Laboratory data

Q: What activation energy of diffusion has been measured for SiO2 (β tridymite, 18O exchange with O2 at 2.1 MPa, normal and parallel to c, for O, 1343 to 1553 K)?
A: 195 kJ/mol.

Q: What activation energy of diffusion has been measured for PbS (for Na, 522 to 586 K)?
A: 118.5 kJ/mol.

Task: give the experimental result for Ni (first term of two-exponential fit, for Ni, 815 to 1670 K).
Answer: activation energy of diffusion 278 kJ/mol

Q: What activation energy of diffusion has been measured for Co0.0003Ni0.9997 (polycrystal, contains 0.1-0.2 Mg, for Co, 1423 to 1663 K)?
A: 271.7 kJ/mol.

Q: What activation energy of diffusion has been measured for Ag (volume diffusion, for Ag)?
A: 195 kJ/mol.

Task: give the experimental result for Ag (approximate literature value, volume self-diffusion, for Ag).
Answer: activation energy of diffusion 190 kJ/mol

Task: give the experimental result for Ag0.25Au0.75 (for Au, 990 to 1265 K).
Answer: activation energy of diffusion 170.5 kJ/mol

Task: give the experimental result for ZrO2 (monoclinic, lattice diffusion, separated from surface diffusion, for O).
Answer: activation energy of diffusion 87 kJ/mol

Q: What activation energy of diffusion has been measured for Mg3Al2(SiO4)3 (pyrope, for Mg, 1023 to 1173 K)?
A: 239 kJ/mol.

Q: What activation energy of diffusion has been measured for Mg2SiO4 (forsterite, for O, along c, 1548 to 1898 K)?
A: 398 kJ/mol.

Task: give the experimental result for Ge (for H, 1000 to 1200 K).
Answer: activation energy of diffusion 36.7 kJ/mol

Task: give the experimental result for Ge (for Te, 1043 to 1173 K).
Answer: activation energy of diffusion 274.49 kJ/mol

Q: What activation energy of diffusion has been measured for Mg (for Al)?
A: 143 kJ/mol.

Task: give the experimental result for Zn (for Ag, along c).
Answer: activation energy of diffusion 109.3 kJ/mol

Q: What activation energy of diffusion has been measured for Na (polycrystal, for Cd, 272 to 363 K)?
A: 40.86 kJ/mol.

Q: What activation energy of diffusion has been measured for MgO (polycrystal, volume diffusion, 100 ppm Ca-doped, sintered at 1550 C, for O, 1523 to 1724 K)?
A: 769.9 kJ/mol.

Task: give the experimental result for Zr0.85Ca0.15O1.85 (Fm-3m, fluorite, vacancy migration, composition-fixed vacancies, for O).
Answer: activation energy of diffusion 120 kJ/mol

Task: give the experimental result for Ni (for Sn, 1242 to 1642 K).
Answer: activation energy of diffusion 267.2 kJ/mol

Task: give the experimental result for Zr (α, for Zr, 937 to 1099 K).
Answer: activation energy of diffusion 306 kJ/mol

Task: give the experimental result for W (for W).
Answer: activation energy of diffusion 586 kJ/mol

Q: What activation energy of diffusion has been measured for Au (for In, 973 to 1278 K)?
A: 154 kJ/mol.

Task: give the experimental result for Mg1.86Fe0.14SiO4 (olivine, Fe-Mg interdiffusion, for Fe, along b, 1473 to 1673 K).
Answer: activation energy of diffusion 331 kJ/mol

Task: give the experimental result for Y2O3 (nominally dry, for O).
Answer: activation energy of diffusion 139 kJ/mol

Task: give the experimental result for Ta (for Ta).
Answer: activation energy of diffusion 425 kJ/mol

Q: What activation energy of diffusion has been measured for Ti0.5U0.5 (γ, chemical interdiffusion, for Ti-U, 1223 to 1348 K)?
A: 176 kJ/mol.

Task: give the experimental result for Th (polycrystal, β, for Re, 1663 to 1943 K).
Answer: activation energy of diffusion 84 kJ/mol

Task: give the experimental result for Sn (for Hg, in the basal plane).
Answer: activation energy of diffusion 112 kJ/mol

Task: give the experimental result for Fe75Al25 (for Al).
Answer: activation energy of diffusion 236 kJ/mol

Q: What activation energy of diffusion has been measured for Fe2O3 (R-3c, hematite, intrinsic, volume diffusion, for Fe)?
A: 444 kJ/mol.

Task: give the experimental result for MgAl2O4 (for Cr, 1673 to 1923 K).
Answer: activation energy of diffusion 337 kJ/mol

Q: What activation energy of diffusion has been measured for Cu (for Ag, 873 to 1273 K)?
A: 194.7 kJ/mol.

Task: give the experimental result for FeO (for Fe, 973 to 1273 K).
Answer: activation energy of diffusion 126.4 kJ/mol